Experimental results

composition, source, standard entropy [J/(mol K)]
HfCl4 (298 K), lab-measured, 190.7
"GeO2 (β, trigonal)", lab-measured, 55
"MgSiF6(H2O)6 (P21/c, monoclinic low-temperature form, 298.15 K)", lab-measured, 415
"ZnCO3 (smithsonite, 298.15 K)", lab-measured, 82.42
BaF2 (298.15 K), lab-measured, 96.7
CaAl2O4 (298.15 K), lab-measured, 114.2
SrO (cubic), lab-measured, 54
"AlNi3 (α′, 298 K)", lab-measured, 113.8
Ag2O (298 K), lab-measured, 124
"Zr (P63/mmc, alpha, hcp, 298.15 K)", lab-measured, 38.99
"Ir (Fm-3m, fcc, 298 K)", lab-measured, 35.505
"SrCl2 (α, 298 K)", lab-measured, 114.85